Measurements on GeO2 (P3121, α-quartz type, 299 K) yield a density of 4.2797 g/cm³. By experiment, one obtains for Mg2(CO3)(OH)2(H2O)3 (C2/m, artinite) a density of 2.02 g/cm³. By experiment, one obtains for FeO(OH) (Pnma, goethite, printed as specific gravity) a density of 4.26 g/cm³. Measurements on NH4N3 (orthorhombic) yield a density of 1.346 g/cm³. Measurements on CuPb13Sb7S24 (meneghinite) yield a density of 6.36 g/cm³. Measurements on SiC (typical for reinforcement particles) yield a density of 3.2 g/cm³. By experiment, one obtains for KF (given as relative density) a density of 2.5 g/cm³. By experiment, one obtains for As2Te3 (C2/m, monoclinic, 293 K) a density of 6 g/cm³. By experiment, one obtains for Na2B4O7(H2O)10 (borax) a density of 1.72 g/cm³. Measurements on PI3 (78 K) yield a density of 4.385 g/cm³. By experiment, one obtains for TaC (theoretical density) a density of 14.48 g/cm³. Measurements on CaFeSi2O6 (hedenbergite) yield a density of 3.53 g/cm³.